Laboratory data

As measured, CaSnO3 (perovskite, distorted perovskite, multiple cell) is found to have a unit cell of a = 7.86 Å, b = 7.86 Å, c = 7.86 Å.
As measured, Ca3Co3.79In0.21O9 (ceramic, misfit-layered, b1 of two misfit sublattices, nominal composition) is found to have a unit cell of b = 4.555 Å.
As measured, Zr2K(PO4)3 (R-3c, rhombohedral) is found to have a unit cell of a = 8.71 Å, c = 23.89 Å.
CoSe2 (Pa-3, C2 (pyrite type)) was studied experimentally, and its unit cell equals a = 5.85 Å.
PbTa2O6 (orthorhombic, related to tetragonal tungsten bronze) was studied experimentally, and its unit cell equals a = 17.68 Å, b = 17.72 Å.
V2C (hexagonal, Mo2C type) was studied experimentally, and its unit cell equals a = 2.884 Å.
As measured, NH4BF4 (F-43m, cubic, high-temperature phase, above 236 C) is found to have a unit cell of a = 7.55 Å.
As measured, Fe2C (hexagonal) is found to have a unit cell of a = 2.76 Å, c = 4.35 Å.
As measured, PtFe3N (Pm-3m, cubic antiperovskite) is found to have a unit cell of a = 3.857 Å.
As measured, Ca0.5FeBP2O8(H2O)3 (hexagonal) is found to have a unit cell of a = 9.509 Å, c = 15.734 Å.
NdOBr was studied experimentally, and its unit cell equals a = 4.024 Å, c = 7.597 Å.
As measured, CsYP2O7 is found to have a unit cell of a = 7.897 Å, b = 10.904 Å, c = 8.758 Å.
Co2FeGe (Fm-3m, L2_1) was studied experimentally, and its unit cell equals a = 5.738 Å.
Ni50.7Mn26.1Ga23.1 (10M martensite, pseudo-tetragonal axes) was studied experimentally, and its unit cell equals a = 5.99 Å, c = 5.62 Å.
As measured, Ti2Al5 (P4/mmm, Ti2Al5 type) is found to have a unit cell of a = 3.905 Å.
PdP2 (powder, monoclinic, C-centred cell setting) was studied experimentally, and its unit cell equals a = 6.777 Å, b = 5.856 Å, c = 6.206 Å.